Researchers measured MnS (fcc, 1773 K) and found that its unit cell is a = 5.37 Å.
When LaGe0.2Al1.8 (P6/mmm, AlB2 type, approximate composition, end of homogeneity range) is measured, the unit cell is a = 4.4 Å, c = 4.4 Å.
Researchers measured (NH4Cl)0.817(MnCl2(H2O)2)0.183 (tetragonal, doubled superstructure cell) and found that its unit cell is a = 15.28 Å, c = 16.1 Å.
When Rb2LiTbCl6 (Fm-3m, elpasolite (cubic K2NaAlF6 type)) is measured, the unit cell is a = 10.38 Å.
Researchers measured Ba4Fe2S7.333 (triclinic P cell) and found that its unit cell is a = 9 Å, b = 6.71 Å, c = 12.86 Å.
Researchers measured BaBi2Ta2O9 (I4/mmm, Aurivillius, m = 2, 298 K) and found that its unit cell is a = 3.93 Å, c = 25.59 Å.
Researchers measured PdGe (orthorhombic) and found that its unit cell is a = 6.26 Å, b = 5.78 Å, c = 3.48 Å.
Researchers measured RbFeF4 (α, tetragonal, 298 K) and found that its unit cell is a = 7.63 Å, c = 6.27 Å.
Researchers measured CaZrO3 (distorted perovskite, monoclinic) and found that its unit cell is a = 8.02 Å, b = 8.01 Å, c = 8.02 Å.
Researchers measured RbCl (Fm-3m, NaCl type) and found that its unit cell is a = 6.59 Å.
Researchers measured Sb2TeSe2 (R-3m, tetradymite type) and found that its unit cell is c = 29.45 Å.
Researchers measured Pt5P2 (Pt5P2 type) and found that its unit cell is a = 10.76 Å, b = 5.38 Å, c = 7.44 Å.
When Co3B (Fe3C type) is measured, the unit cell is a = 4.41 Å, b = 5.22 Å, c = 6.63 Å.
Researchers measured HoAlO3 (orthorhombic, Pbnm setting) and found that its unit cell is a = 5.18 Å, b = 5.32 Å, c = 7.37 Å.
When GaSr2Ca4Cu5O13 (polycrystal, tetragonal, ambient-pressure synthesis) is measured, the unit cell is a = 3.91 Å.
Researchers measured CuAlSe2 (I-42d, chalcopyrite, 298 K) and found that its unit cell is a = 5.61 Å, c = 10.92 Å.
When W2C (L'3) is measured, the unit cell is a = 3 Å, c = 4.72 Å.
When CoTe2 (marcasite (C18)) is measured, the unit cell is a = 3.88 Å, b = 5.3 Å, c = 6.3 Å.
When Ni63.5P0.9Sn35.6 (P63/mmc, Ni3Sn2 HT, InNi2 type, composition by EDX/WDS, annealed at 850 C) is measured, the unit cell is a = 4.14 Å, c = 5.21 Å.
When W2C (α, hexagonal) is measured, the unit cell is a = 2.99 Å, c = 4.72 Å.
When La0.8Li0.2MnO3 (ceramic, hexagonal, nominal composition, wet chemistry, 1200 C) is measured, the unit cell is a = 5.53 Å, c = 13.33 Å.
When Ca9Mg(PO4)6F2 (apatite) is measured, the unit cell is a = 9.36 Å, c = 6.87 Å.
When BN (P63mc, wurtzite) is measured, the unit cell is a = 2.55 Å, c = 4.23 Å.
Researchers measured Ta5Ge3 (P63/mcm, D8_8) and found that its unit cell is a = 7.58 Å, c = 5.23 Å.
Researchers measured GeO2 (C8, quartz type) and found that its unit cell is a = 4.97 Å, c = 5.65 Å.
When Pb9As13S28 (liveingite, monoclinic) is measured, the unit cell is b = 70.91 Å.
When Na0.99K2.01Sb (hexagonal, Na3Sb-like) is measured, the unit cell is a = 5.61 Å, c = 10.93 Å.
When La2S3 (α) is measured, the unit cell is b = 15.86 Å.
Researchers measured Ni50.4Mn29.4Ga20.2 (polycrystal, 7M martensite, melt-spun fibre, ordering heat-treated, 298 K) and found that its unit cell is a = 4.26 Å, b = 5.5 Å, c = 42.15 Å.
When Al13Co4 (τ2-Al13Co4, primitive monoclinic) is measured, the unit cell is a = 39.84 Å, b = 8.15 Å, c = 32.23 Å.
When MnF2 (P42/mnm, rutile, 298 K) is measured, the unit cell is c = 3.29 Å.
When ScNiB4 (298 K) is measured, the unit cell is a = 5.79 Å.